{"formula": "Ni45Co5Mn40Sn10 (monoclinic martensite)", "source": "measured", "unit cell": "a = 4.405 Å, b = 5.642 Å, c = 21.68 Å"}
{"formula": "Ni(H2O)6SiF6 (R-3)", "source": "measured", "unit cell": "a = 9.288 Å, c = 9.511 Å"}
{"formula": "FeSe (P4/nmm, polycrystal, tetragonal P4/nmm, 70 K)", "source": "measured", "unit cell": "a = 3.76 Å, c = 5.482 Å"}
{"formula": "Mg2SiO4 (forsterite, 803 K)", "source": "measured", "unit cell": "a = 4.767 Å, b = 10.248 Å, c = 6.006 Å"}
{"formula": "MnI2 (P-3m1, CdI2 type, 298 K)", "source": "measured", "unit cell": "a = 4.146 Å, c = 6.829 Å"}
{"formula": "LiB(OH)4(H2O)6 (P3)", "source": "measured", "unit cell": "c = 6.177 Å"}
{"formula": "Yb2.75C60 (simple orthorhombic)", "source": "measured", "unit cell": "a = 27.874 Å, b = 27.98 Å, c = 27.873 Å"}
{"formula": "YbMg2 (P63/mmc, MgZn2 type (C14))", "source": "measured", "unit cell": "a = 6.249 Å, c = 10.127 Å"}
{"formula": "FeOOH (β)", "source": "measured", "unit cell": "a = 10.48 Å"}
{"formula": "AlFe (Pm-3m, powder, B2, before milling, long-range order parameter 0.885)", "source": "measured", "unit cell": "a = 2.917 Å"}
{"formula": "PdZr2 (I4/mmm, C11b)", "source": "measured", "unit cell": "a = 3.299 Å, c = 10.88 Å"}
{"formula": "C18.6MoCl5 (stage 2 graphite intercalation compound, c-axis identity period (layer repeat))", "source": "measured", "unit cell": "c = 12.54 Å"}
{"formula": "Au0.25Hg0.75Mn (AuCd type, orthorhombic, 88 K)", "source": "measured", "unit cell": "a = 4.71 Å, b = 3.08 Å, c = 4.81 Å"}
{"formula": "Mn(NH3)6Cl2 (J1_1 type)", "source": "measured", "unit cell": "a = 10.22 Å"}
{"formula": "Ca9.715B6C1.43N10.57 (cubic)", "source": "measured", "unit cell": "a = 7.371 Å"}
{"formula": "K2CoF4 (tetragonal)", "source": "measured", "unit cell": "a = 4.074 Å, c = 13.08 Å"}